Ge (valence band top at k=0, light holes) by measurement -> hole mass 0.043 m_e
GaAs (F-43m, zincblende, 300 K) by measurement -> hole mass 0.47 m_e